By experiment, one obtains for La2O3 (P-3m1, hexagonal, lanthania type) a melting point of 2315 °C.
Measurements on Rb3SO4F yield a melting point of 856 °C.
Measurements on Ca12Al14O33 (mayenite) yield a melting point of 1455 °C.
By experiment, one obtains for PtAl2 (Fm-3m, CaF2 type) a melting point of 1406 °C.
By experiment, one obtains for NaOH a melting point of 323 °C.
By experiment, one obtains for Ga2Yb a melting point of 1100 °C.
Measurements on MgTb (Pm-3m, CsCl type, incongruent) yield a melting point of 855 °C.
Measurements on Nb (bcc) yield a melting point of 2467 °C.
By experiment, one obtains for ZrC (melting or dissociation, not distinguished) a melting point of 3530 °C.
By experiment, one obtains for CsAgTeS3 (β-KAgTeS3 type) a melting point of 293 °C.
By experiment, one obtains for S a melting point of 119.2 °C.
Measurements on SeO3 yield a melting point of 118 °C.